## Mg1.74Fe0.26SiO4 (Imma, wadsleyite, adiabatic)
Lab-measured results
pressure derivative of the bulk modulus: 4.11

## Fe3C (nonmagnetic high-pressure state, extrapolated to zero pressure, MgO pressure scale, 300 K)
Lab-measured results
pressure derivative of the bulk modulus: 3.43

## AlN (Fm-3m, rocksalt)
Lab-measured results
pressure derivative of the bulk modulus: 3.5

## Os
Lab-measured results
pressure derivative of the bulk modulus: 3.4

## CsBr (Pm-3m, CsCl structure, isothermal pressure derivative of adiabatic modulus, 298 K)
Lab-measured results
pressure derivative of the bulk modulus: 5.39

## Am (P63/mmc, dhcp)
Lab-measured results
pressure derivative of the bulk modulus: 6.1

## NaF
Lab-measured results
pressure derivative of the bulk modulus: 5.25

## KCl (Pm-3m, CsCl structure, high-pressure phase, equation-of-state fit extrapolated to zero pressure)
Lab-measured results
pressure derivative of the bulk modulus: 4.93